When GaAs (n-type, unannealed, approximate, with Ti) is measured, the Schottky barrier for electrons is 0.82 eV.
When SiC (P63mc, film, (0001) face, 4H, n-type epilayer, as-grown surface, approximate, with Ti) is measured, the Schottky barrier for electrons is 1.1 eV.